Cs (conductivity, 273 K) by measurement -> resistivity 17.9 μΩ cm
Ru (conductivity, rounded to integer) by measurement -> resistivity 7.14 μΩ cm
NbAl3 (1233 K) by measurement -> resistivity 112 μΩ cm
Ag (Fm-3m, fcc, ideal resistivity, impurity part subtracted, 273.15 K) by measurement -> resistivity 1.5 μΩ cm
V (Im-3m, bcc, 293 K) by measurement -> resistivity 19.7 μΩ cm
C (graphite, conductivity, synthetic HOPG, along a, 298 K) by measurement -> resistivity 43.5 μΩ cm
Fe0.412Ni0.588 (40 wt% Fe, 273 K) by measurement -> resistivity 19.6 μΩ cm
Th (ideal, residual resistivity subtracted, 80 K) by measurement -> resistivity 3.34 μΩ cm
Y (polycrystal, mean of four measured samples, 298 K) by measurement -> resistivity 59.5 μΩ cm
Pt0.947W0.053 by measurement -> resistivity 43.5 μΩ cm
Sn (conductivity, 293 K) by measurement -> resistivity 12 μΩ cm
Fe0.651Ni0.337Mo0.012 (2 wt% Mo, 34.5 wt% Ni, balance Fe; rolled and annealed) by measurement -> resistivity 90 μΩ cm
Ru (P63/mmc, close-packed hexagonal, 273 K) by measurement -> resistivity 6.8 μΩ cm
SrFeO3 (300 K) by measurement -> resistivity 2000 μΩ cm
Mn (293 K) by measurement -> resistivity 136 μΩ cm
Al (conductor-grade standard value, 293 K) by measurement -> resistivity 2.828 μΩ cm
Cd (hcp) by measurement -> resistivity 7.59 μΩ cm
Sn (white, 293 K) by measurement -> resistivity 11.5 μΩ cm
Mn (under normal conditions) by measurement -> resistivity 144 μΩ cm
Fe (α, 300 K) by measurement -> resistivity 11 μΩ cm
NiTi (55-Nitinol, near-equiatomic, 1173 K) by measurement -> resistivity 132 μΩ cm
Cr (ideal, residual resistivity subtracted, 273 K) by measurement -> resistivity 12.1 μΩ cm
Ag (293 K) by measurement -> resistivity 1.49 μΩ cm
Ag0.497Pd0.503 (300 K) by measurement -> resistivity 31.5 μΩ cm
TiB2 (approximate, 298 K) by measurement -> resistivity 6 μΩ cm
ZrB2 (ceramic, sintered body, 293 K) by measurement -> resistivity 25 μΩ cm
Ti4AlN2.9 (MAX phase, residual resistivity ratio 1.1, 300 K) by measurement -> resistivity 261 μΩ cm
Co by measurement -> resistivity 5.49 μΩ cm
Sm (trigonal, 300 K) by measurement -> resistivity 94.3 μΩ cm
Fe0.914Si0.086 (polycrystal, 4.5 wt% Si, rapidly quenched ribbon, cold rolled and annealed at 1150 C) by measurement -> resistivity 62 μΩ cm
Cu0.354Au0.646 (273 K) by measurement -> resistivity 12.75 μΩ cm
Cu (electrical conductivity) by measurement -> resistivity 1.68 μΩ cm